Measured properties

When Nb3B2 (tetragonal) is measured, the unit cell is a = 6.185 Å, c = 3.28 Å. Researchers measured CsCdTbSe3 (153 K) and found that its unit cell is a = 4.261 Å, b = 15.832 Å, c = 11.11 Å. Researchers measured WC (hexagonal) and found that its unit cell is a = 2.907 Å, c = 2.837 Å. When GdCl3(H2O)6 (298 K) is measured, the unit cell is b = 6.523 Å. Researchers measured Ba5Zn2Fe64O103 (P63/mmc) and found that its unit cell is c = 125.76 Å. Researchers measured V0.265Fe0.44Si0.295 (D phase, tetragonal) and found that its unit cell is a = 8.833 Å, c = 8.646 Å. Researchers measured AgCrS2 (rhombohedral) and found that its unit cell is a = 3.496 Å, c = 20.53 Å. When KMnF3 (cubic perovskite) is measured, the unit cell is a = 4.185 Å. When Ba2Mn2F8 is measured, the unit cell is a = 4.209 Å. Researchers measured LaIrSi3 and found that its unit cell is a = 4.282 Å, c = 9.839 Å. Researchers measured CdSe (hexagonal, point group 6mm) and found that its unit cell is a = 4.3 Å. Researchers measured Rb2Mo6S6 (P63/m) and found that its unit cell is c = 4.41 Å. Researchers measured RbClO3 (R3m, G0_7 type) and found that its unit cell is a = 6.09 Å, c = 8.13 Å. When FeSbTe (arsenopyrite type, 298 K) is measured, the unit cell is b = 6.439 Å. When Ba6Y2Al4O15 (monoclinic) is measured, the unit cell is c = 7.828 Å. When PbSO3 (orthorhombic) is measured, the unit cell is c = 6.802 Å.